formula	hyperfine field (experimental) [T]
SrFe10O19 (P63/mmc, powder, magnetoplumbite, 12k site, nominal Fe-deficient composition, for Fe, 298 K)	40.6
Eu3Fe5O12 (Ia-3d, garnet, Eu site, for Eu, 300 K)	33.5
Pr2Fe14B (4f site, for Pr, NMR, 4.2 K)	257.4
Fe (powder, α, unreacted Fe in milled Fe-Co powder, average field, for Fe, 300 K)	33
Li0.345Zn0.31Fe2.345O4 (spinel, A-site, for Fe, 300 K)	48.5
Fe3O4 (Fd-3m, magnetite, tetrahedral A site, bulk, for Fe)	48.8
TbMn6Sn5.4Ga0.6 (Sn-2e site, moments along c, for Sn, 12 K)	13.64
Fe2O3 (γ, for Fe, 298 K)	49.6
Y2Co14B (4c site, for Co, 4.2 K)	17.38
Co0.04Fe2.96O4 (Fd-3m, spinel, B site, approximate, for Fe, 300 K)	45.8
Fe2O3 (R-3c, powder, hematite, natural sample, for Fe, 298 K)	50.9
TmFe4B (6i site, 1 B neighbour, for Fe, 300 K)	18.3